Reported measurements

Experiments find that Ce0.1Co4Sb12 (1.9e+20 carriers per cm³, skutterudite, nominal composition, measured void occupancy 4.7%) has a Seebeck coefficient of -168 μV/K.
Experiments find that Bi (in the basal plane, 273 K) has a Seebeck coefficient of -54 μV/K.
Experiments find that Bi1.04Cu1.05Se0.99I0.01O (7.8e+17 carriers per cm³, n-type at this temperature, approximate peak value, 473 K) has a Seebeck coefficient of -470 μV/K.
Experiment gives CeNiGaH1.1 (maximum, approximate temperature, 40 K) a Seebeck coefficient of 6 μV/K.
Experiments find that Pb (300 K) has a Seebeck coefficient of -1.04 μV/K.
Experiment gives NaCo2O4 (layered, 298 K) a Seebeck coefficient of 100 μV/K.
Experiment gives Zr (100 K) a Seebeck coefficient of 4.4 μV/K.
Experiments find that InP (polycrystal, 7.7e+16 carriers per cm³, n-type, 300 K) has a Seebeck coefficient of -393 μV/K.
Experiment gives Os (older Pb reference scale, 150 K) a Seebeck coefficient of -3.8 μV/K.
Experiments find that V3Ge2 has a Seebeck coefficient of 2.9 μV/K.
Experiment gives GeTe (7e+20 carriers per cm³, cubic, p-type, carrier density at 300 K, 720 K) a Seebeck coefficient of 135 μV/K.
Experiment gives Na a Seebeck coefficient of -7 μV/K.
Experiments find that Y2C3 (293 K) has a Seebeck coefficient of -11.1 μV/K.
Experiments find that Ta (100 K) has a Seebeck coefficient of 0.7 μV/K.
Experiments find that Ag2Te (2.3e+17 carriers per cm³, β, n-type, analysed composition Ag1.98Te0.91, 298 K) has a Seebeck coefficient of -164 μV/K.
Experiments find that Pd (Fm-3m, fcc) has a Seebeck coefficient of -9.54 μV/K.